Reported measurements

- UB12: density (measured) 5.87 g/cm³
- Pr2O3 (P-3m1, hexagonal): density (measured) 7.07 g/cm³
- MgFe(CO3)2 (R-3c, pistomesite): density (measured) 3.5 g/cm³
- KZr2(PO4)3 (R-3c, kosnarite, calculated from X-ray cell): density (measured) 3.206 g/cm³
- Fe5.25Ni3.75S8 (pentlandite, 298 K): density (measured) 4.824 g/cm³
- Ba(Sc0.5U0.5)O3 (perovskite-type): density (measured) 7.092 g/cm³
- Ge2SbInTe5 (trigonal, X-ray density from lattice parameters): density (measured) 6.4356 g/cm³
- Cu (288 K): density (measured) 8.843 g/cm³
- Be3Al2Si6O18 (beryl, purest synthetic, low alkali): density (measured) 2.65 g/cm³
- Nd4GaSbS9 (orthorhombic, X-ray density): density (measured) 5.057 g/cm³
- HfNi0.36S2 (C2/m): density (measured) 6.45 g/cm³
- CaSiO3 (wollastonite, monoclinic): density (measured) 2.92 g/cm³